composition & method & static permittivity \\
\hline
RbCl (290 K) & experiment & 4.89 \\
SrF2 (Fm-3m, fluorite, 80 K) & experiment & 6.19 \\
VO2 (semiconducting (low-temperature), c axis of the rutile cell, along c, 300 K) & experiment & 18.3 \\
DyAlO3 (ceramic, perovskite, at microwave frequency) & experiment & 18 \\
PbNb2O6 (eps33, constant stress, along c) & experiment & 225 \\
NaNO2 (orthorhombic, along b, 298 K) & experiment & 8 \\
Ba(Mg0.30Ta0.60Ti0.10)O3 (ceramic, at 5.2 GHz) & experiment & 26.3 \\
BaTiO3 (ceramic, approximate, 298 K) & experiment & 1600 \\
CdS (hexagonal, free (constant stress), in the basal plane) & experiment & 9.35 \\
Li2Zn3Ti4O12 (ceramic, cubic, microwave frequency) & experiment & 20.6 \\
YbS (Fm-3m, 77 K) & experiment & 9.6 \\
NiNb2O6 (5 to 500 kHz, along a, 298 K) & experiment & 16 \\
SrTiO3 & experiment & 300 \\
Ba3NiNb1.9Sb0.1O9 (ceramic, at 5 GHz) & experiment & 26.5 \\
CdS (P63mc, wurtzite, in the basal plane) & experiment & 8.45 \\
BaTiO3 (tetragonal, constant stress, [111]-poled multidomain, 5.5 um domains, along [111], 298 K) & experiment & 2762 \\
InP (F-43m, zincblende, at constant strain) & experiment & 12.4 \\
BaLa4Ti4O15 (at microwave frequency) & experiment & 45 \\
Ca4.75Ni0.25Ta2TiO12 (ceramic, at 4.5 GHz) & experiment & 35 \\
Ca3TaGa3Si2O14 (langasite type, ordered, along a, 298 K) & experiment & 18.2 \\
LiNbO3 (clamped, along c) & experiment & 29 \\
La5CrTi3O15 (ceramic, at 4.8 GHz) & experiment & 34.8 \\
CdSb & experiment & 16.4 \\
C (Fd-3m, diamond, natural diamond) & experiment & 5.7 \\